Laboratory data

| compound | refractive index, experimental |
|---|---|
| SiO2 (amorphous, at 589 nm, glass, mean index) | 1.461 |
| CaAl2Si6O16(H2O)5 (epistilbite, red light, middle principal value) | 1.51 |
| Mn4AsO4(OH)5 (at 589 nm, least principal value) | 1.75 |
| KMgCl3(H2O)6 (Pban, at 589 nm, carnallite, middle principal value) | 1.475 |
| PbO (at 671 nm, litharge, tetragonal, lithium light, along c) | 2.535 |
| Al2SiO5 (at 589 nm, andalusite, natural, 2.8% of Al replaced by Mn, Fe, Ti, greatest principal value) | 1.646 |
| Al2Si2O5(OH)4 (at 589 nm, kaolinite, anisotropic crystal) | 1.55 |
| SiO2 (at 486 nm, α-quartz, along c) | 1.559 |
| Mn3AsO4(OH)4 (Pnma, at 589 nm, flinkite, greatest principal value) | 1.834 |
| Al2O3 (at 980 nm, sapphire) | 1.752 |
| BaMg3Al2Si2O10(OH)2 (at 589 nm, kinoshitalite, single value) | 1.633 |
| Cr (film, at 1100 nm) | 4.53 |
| AgBr (infrared optical material) | 2.2 |
| GaAs (infrared, high-frequency limit, 300 K) | 3.299 |
| BeO (at 589 nm, bromellite, mean of principal indices) | 1.73 |
| CdS (at 2000 nm) | 2.3 |
| Ni(ClO4)2(H2O)6 (at 589 nm, middle principal value) | 1.518 |
| K2Mg(SO4)2(H2O)4 (at 589 nm, leonite, middle principal value) | 1.487 |
| CuPbSO4(OH)2 (at 589 nm, greatest principal value) | 1.8593 |
| MnWO4 (at 670.8 nm, least principal value) | 2.17 |
| Ge (film, at 10000 nm, 298 K) | 4.3 |
| BaSi2O4(OH)2(H2O)2 (P21/c, at 589 nm, krauskopfite, least principal value) | 1.574 |
| CsI (long-wavelength electronic limit n_inf, extrapolated) | 1.743 |
| CaSrV2O7(H2O)3 (at 589 nm, delrioite, middle principal value) | 1.834 |